Measured properties

AlSr2Ca4Cu5O13 | measured | unit cell a = 3.845 Å, c = 20.87 Å
(As3Se4)(SbF6) | measured | unit cell a = 6.224 Å, b = 9.564 Å, c = 10.643 Å
Ni3C (hexagonal) | measured | unit cell a = 2.651 Å, c = 4.349 Å
MgDy4S7 (Y5S7 type) | measured | unit cell a = 12.67 Å, b = 3.8 Å, c = 11.45 Å
MgO | measured | unit cell a = 4.204 Å
InPt3 (Pm-3m, Cu3Au type) | measured | unit cell a = 3.99 Å
TaC0.03 (α, cubic, carbon-rich limit of solid solution) | measured | unit cell a = 3.307 Å
La1.875Sr0.125CuO4 (I4/mmm) | measured | unit cell a = 3.778 Å, b = 3.778 Å, c = 13.216 Å
LiLuGeO4 (olivine type) | measured | unit cell a = 11.023 Å, b = 6.231 Å, c = 5.043 Å
Li9Ga3(P2O7)3(PO4)2 (trigonal) | measured | unit cell c = 13.592 Å
ZnP2 (P43212, tetragonal) | measured | unit cell a = 5.08 Å, c = 18.59 Å
InAs (F-43m, zinc blende) | measured | unit cell a = 6.1 Å
Ca3SiO5 (powder, triclinic hatrurite polymorph) | measured | unit cell a = 11.63 Å, b = 14.216 Å, c = 13.69 Å
TiH2 (cubic, 300 K) | measured | unit cell a = 4.475 Å
Ag2FeGeTe4 (orthorhombic) | measured | unit cell a = 8.048 Å, b = 6.668 Å, c = 6.45 Å
Ba5Ta4O15 (Ba5Ta4O15 type) | measured | unit cell a = 5.79 Å, c = 11.75 Å
Mg41Nd5 (I4/m, Mg41Ce5 type) | measured | unit cell c = 10.39 Å
Al4.53Ti0.17Si1.31O9.74 (mullite, 4.2 wt% TiO2) | measured | unit cell a = 7.564 Å, b = 7.701 Å, c = 2.893 Å
Ho (P63/mmc, hcp, 298 K) | measured | unit cell a = 3.58 Å, c = 5.62 Å
SrFCl (P4/nmm, PbFCl type) | measured | unit cell a = 4.126 Å
Gd5Rh3 (P63/mcm, Mn5Si3 type, high-temperature form) | measured | unit cell a = 8.244 Å, c = 6.455 Å
HoBO3 (P63/mmc, hexagonal) | measured | unit cell a = 3.784 Å, c = 8.836 Å
Tb2O3 (monoclinic B-type) | measured | unit cell c = 8.76 Å
Cr23.6Ni46.5Mo29.9 (P phase, orthorhombic) | measured | unit cell a = 9.07 Å, b = 16.98 Å, c = 4.75 Å
KB5O8 (β) | measured | unit cell a = 7.42 Å
VCl3 (hexagonal axes of rhombohedral cell) | measured | unit cell a = 6.012 Å, c = 17.34 Å
OsAsS (arsenopyrite type, 298 K) | measured | unit cell a = 5.94 Å
NiFe2O4 (Fd-3m, spinel, inverse spinel) | measured | unit cell a = 8.353 Å
CuMnO2 (crednerite) | measured | unit cell b = 2.88 Å
MgB3O3(OH)5(H2O)5 (inderite) | measured | unit cell a = 12.026 Å, b = 13.116 Å, c = 6.821 Å
Tl7Pb22As55S108 (heptasartorite) | measured | unit cell a = 29.269 Å, b = 7.877 Å, c = 20.128 Å
Ir4Ge5 (P-4c2, 298 K) | measured | unit cell a = 5.612 Å